Values from experiment

[measured] GaAs (F-43m, zincblende, valence band top to Gamma1 point): valence band width = 14 eV
[measured] MgO: valence band width = 4.8 eV
[measured] Au: valence band width = 9.4 eV
[measured] Mg (occupied bandwidth (Fermi energy)): valence band width = 6.1 eV
[measured] InP: valence band width = 11 eV
[measured] GaAs (lowest valence band at zone centre to valence band maximum): valence band width = 13 eV
[measured] Na: valence band width = 2.8 eV